Experimental results

As measured, Rb (200 K) is found to have a thermal conductivity of 58.9 W/(m K).

As measured, HgTe0.2Se0.8 (F-43m, polycrystal, zincblende, lattice part, 293 K) is found to have a thermal conductivity of 0.74 W/(m K).

Sn (highest-purity specimen, 400 K) was studied experimentally, and its thermal conductivity equals 62 W/(m K).

As measured, Mn (nominally 99% pure, 100 K) is found to have a thermal conductivity of 5.81 W/(m K).

Cu0.669Mn0.331 (composition converted from weight %, 293.15 K) was studied experimentally, and its thermal conductivity equals 12.8 W/(m K).

Rh (600 K) was studied experimentally, and its thermal conductivity equals 135 W/(m K).

BeO (ceramic, corrected to zero porosity, 1473 K) was studied experimentally, and its thermal conductivity equals 17.25 W/(m K).

As measured, Bi2Te3 (p-type) is found to have a thermal conductivity of 1.98 W/(m K).

BN (P63/mmc, ceramic, hexagonal, hot isostatically pressed, along a, 300 K) was studied experimentally, and its thermal conductivity equals 50 W/(m K).

As measured, Si3N4 (ceramic, β, textured tape-cast, along grain alignment, 5 mass% Y2O3 additive, annealed 2123 K, along x) is found to have a thermal conductivity of 121 W/(m K).

As measured, Al2O3 (ceramic, 99.5% alumina) is found to have a thermal conductivity of 35 W/(m K).

As measured, Ag (298 K) is found to have a thermal conductivity of 413 W/(m K).

As measured, Au (298 K) is found to have a thermal conductivity of 291 W/(m K).

As measured, Bi0.6Sb1.4Te3 (lattice part, approximate, minimum of alloy series) is found to have a thermal conductivity of 0.9 W/(m K).

As measured, Sn is found to have a thermal conductivity of 73.2 W/(m K).

As measured, Hf (hcp, commercially pure, 0.2-3% Zr, 1273 K) is found to have a thermal conductivity of 20.9 W/(m K).

As measured, Pt (150 K) is found to have a thermal conductivity of 74 W/(m K).

As measured, ThO2 (nonporous, 1473 K) is found to have a thermal conductivity of 2.51 W/(m K).

As measured, CaTiO3 (403 K) is found to have a thermal conductivity of 4.3 W/(m K).

As measured, SiO2 (amorphous, film, e-beam deposited thin film) is found to have a thermal conductivity of 0.25 W/(m K).

As measured, C (polycrystal, graphite, pyrolytic graphite, highly oriented, processed below 2500 C, along c, 2478 K) is found to have a thermal conductivity of 1.3 W/(m K).

As measured, SiC (ceramic, rough typical value) is found to have a thermal conductivity of 100 W/(m K).

GaSb was studied experimentally, and its thermal conductivity equals 43.9 W/(m K).

Bi2Te3 (n-type, 300 K) was studied experimentally, and its thermal conductivity equals 1.2 W/(m K).

As measured, Sm2FeTaO7 (ceramic, 273 K) is found to have a thermal conductivity of 1.65 W/(m K).

Mg0.08Fe1.92SiO4 (Pnma, polycrystal, olivine (fayalite), mineral aggregate, average over orientations, 298 K) was studied experimentally, and its thermal conductivity equals 3.16 W/(m K).

Cu (Fm-3m, polycrystal, fcc, electrodeposited, 99.8% pure, 273 to 373 K) was studied experimentally, and its thermal conductivity equals 389 W/(m K).

TiO2 (not direction-resolved, 500 K) was studied experimentally, and its thermal conductivity equals 5.9 W/(m K).

As measured, Ge30P16Te8 (clathrate, 298 K) is found to have a thermal conductivity of 0.9 W/(m K).

Be (P63/mmc, 500 K) was studied experimentally, and its thermal conductivity equals 140 W/(m K).

Cd (83 K) was studied experimentally, and its thermal conductivity equals 104.67 W/(m K).

As measured, Nb (smoothed by polynomial fit, 2000 K) is found to have a thermal conductivity of 79.347 W/(m K).